Values from experiment

Experiments find that Pd (273 to 523 K) has a linear thermal expansion coefficient of 12 10⁻⁶/K.
Experiment gives Al2O3 (average coefficient, along c) a linear thermal expansion coefficient of 9 10⁻⁶/K.
Experiments find that U (orthorhombic, along b, 200 K) has a linear thermal expansion coefficient of 1 10⁻⁶/K.
Experiments find that TiN (Fm-3m, NaCl type, 866 to 1700 K) has a linear thermal expansion coefficient of 9 10⁻⁶/K.
Experiment gives Th (500 K) a linear thermal expansion coefficient of 13 10⁻⁶/K.
Experiments find that As40S60 (amorphous) has a linear thermal expansion coefficient of 21 10⁻⁶/K.
Experiment gives Si3N4 (ceramic, hot-pressed engineering ceramic) a linear thermal expansion coefficient of 2.7 10⁻⁶/K.
Experiment gives Al2O3 (ceramic, ceramic of density 3.61-3.67 g/cm3, 293 to 773 K) a linear thermal expansion coefficient of 7.3 10⁻⁶/K.
Experiment gives Sm2O3 (293 to 1673 K) a linear thermal expansion coefficient of 9.3 10⁻⁶/K.
Experiment gives LaRu2 (800 K) a linear thermal expansion coefficient of 12 10⁻⁶/K.
Experiments find that Si (Fd-3m, diamond, 298 K) has a linear thermal expansion coefficient of 2.6 10⁻⁶/K.
Experiment gives HgTe (F-43m, zincblende, 300 K) a linear thermal expansion coefficient of 4 10⁻⁶/K.
Experiments find that BaYCo2O6 (oxygen-deficient (O6-δ), 353 to 1173 K) has a linear thermal expansion coefficient of 16 10⁻⁶/K.
Experiments find that Os (along a) has a linear thermal expansion coefficient of 4.3 10⁻⁶/K.
Experiments find that Mo (273 K) has a linear thermal expansion coefficient of 5.1 10⁻⁶/K.
Experiment gives Hf (100 K) a linear thermal expansion coefficient of 4.8 10⁻⁶/K.
Experiments find that Ni (298 K) has a linear thermal expansion coefficient of 13 10⁻⁶/K.
Experiment gives Hf2O(PO4)2 (α-Zr2O(PO4)2 type, mean linear coefficient, averaged over axes) a linear thermal expansion coefficient of 2.4 10⁻⁶/K.
Experiments find that Mo2C (hexagonal, in the basal plane, 298 K) has a linear thermal expansion coefficient of 4.1 10⁻⁶/K.
Experiments find that Be (commercial grade S-350) has a linear thermal expansion coefficient of 12 10⁻⁶/K.
Experiment gives FeTiO3 (R-3, ilmenite, mean, heating to 1050 C, along c) a linear thermal expansion coefficient of 9.6 10⁻⁶/K.
Experiments find that GaAs has a linear thermal expansion coefficient of 5.2 10⁻⁶/K.
Experiment gives UO2 (ceramic, 291 to 1255 K) a linear thermal expansion coefficient of 10 10⁻⁶/K.
Experiments find that Ba2Ti9O20 (ceramic, commercial substrate) has a linear thermal expansion coefficient of 9.1 10⁻⁶/K.